Measured properties

By experiment, one obtains for Ti2Co (complex fcc, incongruent, peritectic, assessed value) a melting point of 1058 °C.
Measurements on EuSi2 (tetragonal) yield a melting point of 1500 °C.
Measurements on Al(PO3)3 (approximate) yield a melting point of 1537 °C.
Measurements on ZrCo2 (Fd-3m, MgCu2 type (C15)) yield a melting point of 1560 °C.
Measurements on Pr(BrO3)3(H2O)9 yield a melting point of 58 °C.
By experiment, one obtains for TiC (fcc) a melting point of 3080 °C.
By experiment, one obtains for Th2S3 (approximate) a melting point of 1949 °C.
By experiment, one obtains for InI (congruent) a melting point of 365 °C.
Measurements on Cs3CdCl5 yield a melting point of 456 °C.
Measurements on PbTe (Fm-3m, rock-salt) yield a melting point of 924 °C.
By experiment, one obtains for Na (Im-3m, bcc) a melting point of 96.5 °C.
By experiment, one obtains for Si2F6 a melting point of -18.8 °C.